Values from experiment

When Rb2SeO4 (at 434 nm, orthorhombic, greatest principal value) is measured, the refractive index is 1.5715. Researchers measured GeO2 (quartz-like, in the basal plane) and found that its refractive index is 1.697. Researchers measured ZnS (polycrystal, at 10600 nm, standard CVD) and found that its refractive index is 2.19. Researchers measured Ca2Mg4FeSbO2(Si4Be2O18) (at 589 nm, welshite, greatest principal value) and found that its refractive index is 1.83. When Mg0.032Fe1.968SiO4 (Pnma, at 589 nm, olivine, greatest principal value) is measured, the refractive index is 1.874. When Mg5Fe(PO4)4(H2O)16 (at 589 nm, least principal value) is measured, the refractive index is 1.5468. Researchers measured SiO2 (at 104384 nm, quartz, along c) and found that its refractive index is 2.1739. When (NH4)2H2P2O7 (P21/c, at 589 nm, γ, monoclinic, greatest principal value) is measured, the refractive index is 1.556.